Values from experiment

formula & method & static permittivity \\
\hline
Ba10Co0.25Ta7.9O30 (ceramic, at 3.78 GHz) & experiment & 30 \\
Ca0.4Li0.3Nd0.3TiO3 (ceramic, at microwave frequency) & experiment & 126 \\
Hg0.8Cd0.2Te (77 K) & experiment & 17 \\
CdS (SAW substrate) & experiment & 9.53 \\
SiO2 (quartz, along c, 293 K) & experiment & 4.27 \\
BaTiO3 (clamped, at 250 MHz, along c, 298 K) & experiment & 80 \\
NaCl (at 100 Hz to 10 GHz, 298 K) & experiment & 5.9 \\
Sr(Co0.5W0.5)O3 (ceramic, at microwave frequency) & experiment & 21 \\
CdSe (P63mc, wurtzite, constant stress, in the basal plane) & experiment & 9.7 \\
BaGa0.4Fe11.6O19 (ceramic, M-type hexaferrite, radio frequency, sintered at 920 C with 3 wt% Bi2O3, about 4-7% porosity, 298 K) & experiment & 16.36 \\
Li2SO4(H2O) (along b) & experiment & 10.3 \\
ZrO2 (film, anodic oxide film) & experiment & 24.7 \\
YAlO3 (ceramic, perovskite, at microwave frequency) & experiment & 16 \\
BaZr(BO3)2 (ceramic, commercial LTCC product) & experiment & 7 \\
LiBr (Fm-3m, NaCl structure, 200 K) & experiment & 12.8 \\
Pb0.96Sr0.04Ni0.01W0.01Mn0.0233Nb0.0467Zr0.4641Ti0.4459O3 (ceramic, poled, free (constant stress), along poling axis, with 0.5 wt% PbO, 0.3 wt% Fe2O3 and 0.25 wt% CeO2 added) & experiment & 1603 \\
K0.45Sr0.55Nb1.55O4.65 (tetragonal tungsten bronze, nominal melt composition, along c, 298 K) & experiment & 430 \\
GaN (film) & experiment & 9.04 \\
BaTiO3 (ceramic, along poling axis, clamped (constant strain)) & experiment & 910 \\
SrDy0.5Ta0.5O3 (ceramic, microwave frequency) & experiment & 28 \\
Li3(Mg0.92Zn0.08)2NbO6 (ceramic, microwave frequency) & experiment & 17.2 \\
TiO2 (rutile, approximate, microwave substrate) & experiment & 100 \\
LiNbO3 (clamped, high frequency, along c) & experiment & 28 \\
LaNbO4 (ceramic, at microwave frequency) & experiment & 19.3 \\
Mg2P2O7 (ceramic, α, at microwave frequency) & experiment & 6.1 \\
KH2PO4 (tetragonal, high frequency, clamped, in the basal plane) & experiment & 44 \\
BaTiO3 (ceramic, at 1 kHz, grain size 53 um, read from graph, 298 K) & experiment & 1500 \\
DyNbO4 (ceramic, microwave frequency (GHz)) & experiment & 17.8 \\
SiO2 (amorphous, fused silica, approximate, microwave substrate) & experiment & 3.8 \\
MgO (at 60 Hz and 1 kHz, 293 K) & experiment & 9.65 \\
ZnTe (ZnS structure) & experiment & 9.86 \\
TeO2 (paratellurite, unclamped (constant stress), in the basal plane) & experiment & 22.9 \\